Experimental results

[measured] Si(SCN)4 (orthorhombic): melting point = 144 °C
[measured] CrSi2 (hexagonal): melting point = 1490 °C
[measured] Mg2Ge (Fm-3m, CaF2 type, congruent): melting point = 1120 °C
[measured] Zn3B4O9: melting point = 980 °C
[measured] AgBr0.5Cl0.5: melting point = 418 °C
[measured] Se (crystalline): melting point = 217 °C
[measured] SrTaCl7 (incongruent): melting point = 296 °C
[measured] K3Bi: melting point = 675 °C
[measured] BiI3: melting point = 408 °C
[measured] K2Cd3(SO4)4 (incongruent): melting point = 813 °C
[measured] Xe(TeF5O)2: melting point = 40 °C
[measured] Tl2S3 (in N2; solid described as amorphous): melting point = 260 °C